Experimental results

formula	unit cell (measured)
AgBr	a = 5.774 Å
Hg2GeSe4 (tetragonal, low-temperature modification)	c = 11.28 Å
GaN (P63mc, wurtzite)	a = 3.192 Å, c = 5.183 Å
BaMnO3 (P63/mmc, 4H)	a = 5.638 Å, c = 9.224 Å
RhAs2 (arsenopyrite, 298 K)	c = 6.126 Å
Tm (293 K)	a = 3.53 Å, c = 5.55 Å
SmCl3(H2O)6 (298 K)	b = 6.55 Å
Ca(OH)2 (P-3m1, brucite type, 299 K)	a = 3.593 Å, c = 4.908 Å
Mn2O3 (cubic)	a = 9.391 Å
Eu3S4 (I-42d)	a = 8.537 Å, c = 8.537 Å
Bi25FeO40 (powder, 15 h milled and sintered, in multiphase mixture)	a = 10.143 Å
Mg5(BO3)3F	a = 10.061 Å, b = 4.536 Å, c = 14.865 Å
Al2Ca (cF24)	a = 8.06 Å
As2S3 (orpiment)	a = 11.475 Å, b = 9.577 Å, c = 4.256 Å
Fe2(PO4)(OH) (P-31m, satterlyite)	a = 11.361 Å, c = 5.041 Å
Ti(H2PO4)(PO4)(H2O)2 (powder, γ)	a = 5.181 Å, b = 6.347 Å, c = 11.881 Å